- Zn (at 545 nm, along c): refractive index (measured) 0.7737
- Nb2O5 (film, at 632.8 nm): refractive index (measured) 2.174
- Al2(PO4)(VO4)(H2O)6 (at 589 nm, metaschoderite, least principal value): refractive index (measured) 1.598
- CaHPO4 (P-1, at 589 nm, monetite, middle principal value): refractive index (measured) 1.613
- Pd (at 633 nm): refractive index (measured) 1.72
- FeO(OH) (at 589 nm, lepidocrocite, middle principal value): refractive index (measured) 2.2
- ZnO (P63mc, at 589 nm, wurtzite, in the basal plane, 298 K): refractive index (measured) 2.02
- GaP (at 413.3 nm): refractive index (measured) 4.08
- CaF2 (Fm-3m, at 190 nm, fluorite): refractive index (measured) 1.505
- Ho2O3 (film, at 500 nm, deposited at 350 C): refractive index (measured) 2
- RbClO4 (orthorhombic): refractive index (measured) 1.4701
- SrF2 (polycrystal, cast, infrared): refractive index (measured) 1.4